Laboratory data

composition & method & superconducting temperature [K] \\
\hline
Ti0.65Nb0.2497Al0.1003 (annealed 1050 C and water quenched) & experiment & 5 \\
V3Si (zero field) & experiment & 17.1 \\
PbSr2CuO5 (film, tetragonal, highest Tc, O5-delta) & experiment & 40 \\
PbMo6S6O2 & experiment & 11.7 \\
Ba2YRu0.9Cu0.1O6 (ceramic, double perovskite, resistive onset, broad transition) & experiment & 100 \\
Bi2Sr2CaCu2O8 (2212) & experiment & 92 \\
PdTe2 (P-3m1, C6) & experiment & 1.69 \\
YBa2Cu3O7 (film, onset, PLD film grown at 802 C) & experiment & 91.5 \\